Values from experiment

As measured, AgCl (cerargyrite) is found to have a melting point of 457.5 °C.

As measured, Na2ZnSn2S6 (orthorhombic, congruent) is found to have a melting point of 604 °C.

AlB12 was studied experimentally, and its melting point equals 2070 °C.

As measured, Fe2O3 is found to have a melting point of 1565 °C.

Ca0.15Zr0.85O1.85 was studied experimentally, and its melting point equals 2550 °C.

As measured, Pt0.552Rh0.448 (nominal 30 wt% Rh) is found to have a melting point of 1927 °C.

As measured, Al2O3 (α, approximate) is found to have a melting point of 2050 °C.

As measured, Cs3GaF6 is found to have a melting point of 850 °C.

As measured, Na3GdI6 (incongruent) is found to have a melting point of 463 °C.

As measured, LiClO4(H2O)3 is found to have a melting point of 95.1 °C.

KBrO3 (R3m, trigonal) was studied experimentally, and its melting point equals 434 °C.

SnBr4 was studied experimentally, and its melting point equals 31 °C.

As measured, Cr3B4 (incongruent) is found to have a melting point of 2070 °C.

LaCrO3 (perovskite) was studied experimentally, and its melting point equals 2400 °C.

As measured, O2 (solid) is found to have a melting point of -218.78 °C.

As measured, VOCl3 is found to have a melting point of -78.9 °C.